Reported measurements

According to lab measurements, TiO2 (I41/amd, anatase, calculated from lattice parameters) has a density of 3877 kg/m³.
In the laboratory, Fe (99.12% purity, 293 K) shows a density of 7860 kg/m³.
In the laboratory, TlCl (303 K) shows a density of 7004 kg/m³.
According to lab measurements, Al6Si2O13 (3/2 mullite, bulk density) has a density of 3200 kg/m³.